Experimental results

Fe0.8786Si0.1214 (6.5 wt% Si silicon steel, 304 K) by measurement -> thermal conductivity 19 W/(m K)
FeCr2S4 (Fd-3m, polycrystal, spinel, hot-pressed, over 90% dense, 298 K) by measurement -> thermal conductivity 2.8 W/(m K)
Pd0.3Ag0.7 (273 K) by measurement -> thermal conductivity 61 W/(m K)
PbTe (p-type, 0.1 at.% Na, 298 K) by measurement -> thermal conductivity 2 W/(m K)
Zn by measurement -> thermal conductivity 128 W/(m K)
Co0.93Ni0.07SbS (lattice part, 900 K) by measurement -> thermal conductivity 2.8 W/(m K)
U (α, 373 K) by measurement -> thermal conductivity 30 W/(m K)
TaC (298 K) by measurement -> thermal conductivity 32 W/(m K)
Sb2Te3 (rhombohedral, doped, along c, 298 K) by measurement -> thermal conductivity 2.4 W/(m K)
W by measurement -> thermal conductivity 164 W/(m K)
Sb (293 K) by measurement -> thermal conductivity 26 W/(m K)
RbBr (298 K) by measurement -> thermal conductivity 3.8 W/(m K)